Reported measurements

compound & method & melting point [°C] \\
\hline
KMgCl3 (congruent) & experiment & 488 \\